Values from experiment

- SiO2 (amorphous, film, implanted, N2 or dry O2 ambient, for Sb): diffusion prefactor D0 (experimental) 3.7e-11 cm²/s
- SiO2 (amorphous, vitreous silica, Infrasil fused quartz, for Na, 443 to 523 K): diffusion prefactor D0 (experimental) 2.1 cm²/s
- CePO4 (P21/c, monazite, 3He, synthetic, for He): diffusion prefactor D0 (experimental) 735 cm²/s
- SiO2 (amorphous, self-diffusion of network oxygen; D increases linearly with oxygen pressure, for O, 1173 to 1473 K): diffusion prefactor D0 (experimental) 4.3e-06 cm²/s
- Mo (for Mo): diffusion prefactor D0 (experimental) 0.13 cm²/s
- TiSi2 (film, lattice diffusion, for P): diffusion prefactor D0 (experimental) 4e-05 cm²/s
- Zn0.9949Cu0.0051 (for Zn, along c): diffusion prefactor D0 (experimental) 0.031 cm²/s
- Al2O3 (polycrystal, for Th, 1473 to 1673 K): diffusion prefactor D0 (experimental) 0.01 cm²/s
- Co0.043Ni0.957 (polycrystal, contains 0.1-0.2% Mg, for Ni, 1483 to 1643 K): diffusion prefactor D0 (experimental) 2.9 cm²/s
- Fe (Fm-3m, γ, interstitial mechanism, for H): diffusion prefactor D0 (experimental) 0.0063 cm²/s
- V (Im-3m, bcc, for C): diffusion prefactor D0 (experimental) 0.0088 cm²/s
- Ag (polycrystal, fine-grained, for Ag, 873 to 1223 K): diffusion prefactor D0 (experimental) 0.54 cm²/s
- MgO (extrinsic regime, crushed single crystal, for O): diffusion prefactor D0 (experimental) 2.5e-06 cm²/s
- Ge (for P, 873 to 1053 K): diffusion prefactor D0 (experimental) 330 cm²/s
- KAlSi2O6 (powder, leucite, natural crystals, anhydrous, bulk exchange of 10-20 um grains, for O, 1273 to 1573 K): diffusion prefactor D0 (experimental) 1.3e-11 cm²/s
- Cd (4 at% Hg, for Hg, 429 to 475 K): diffusion prefactor D0 (experimental) 2.6 cm²/s